Take the bandgap of AgZnPS4 to be 2.76 eV. Eg(AgTlS2) = 1.1 eV.